Laboratory data

Experiments find that Ca4MgAl4(PO4)6(OH)4(H2O)12 (C2/c, montgomeryite, natural mineral, Fairfield, Utah) has a density of 2.53 g/cm³.

Experiments find that SiC (moissonite) has a density of 3.22 g/cm³.

Experiment gives HfBe13 (cubic, theoretical density) a density of 3.93 g/cm³.

Experiment gives BaSi2 (Pnma, orthorhombic BaSi2 type) a density of 3.54 g/cm³.